Reported measurements

CsFeF3 (hexagonal) by measurement -> magnetic order ferrimagnetic
U(Co0.75Cu0.25)2Ge2 (I4/mmm, ThCr2Si2 type) by measurement -> magnetic order antiferromagnetic
Ba0.2Nd0.8CoO3 (polycrystal, pseudocubic perovskite) by measurement -> magnetic order ferromagnetic
Mn0.78Pd0.22 (γ (fcc-type disordered alloy)) by measurement -> magnetic order antiferromagnetic
GdIn (tetragonal) by measurement -> magnetic order antiferromagnetic
FePt3 (chemically disordered, random Fe and Pt site occupation) by measurement -> magnetic order ferromagnetic
EuSe by measurement -> magnetic order antiferromagnetic
LaMn2Si2 (I4/mmm, powder, ThCr2Si2 type) by measurement -> magnetic order ferromagnetic
Co2MnSi (full Heusler) by measurement -> magnetic order ferromagnetic
CeAuAl3 (I4mm, BaNiSn3 type) by measurement -> magnetic order antiferromagnetic
Dy5Ge2Si2 by measurement -> magnetic order antiferromagnetic
Fe3N (P6322, ε) by measurement -> magnetic order ferromagnetic
TmMn0.5Fe0.5O3 (P63cm, powder, hexagonal) by measurement -> magnetic order antiferromagnetic
MnBi2Te4 (interlayer antiferromagnetic, ferromagnetic layers) by measurement -> magnetic order antiferromagnetic
NpFeGa5 (C-type, q = (1/2 1/2 0)) by measurement -> magnetic order antiferromagnetic
PrCo2Si2 (I4/mmm, ThCr2Si2 type, collinear, low temperature) by measurement -> magnetic order antiferromagnetic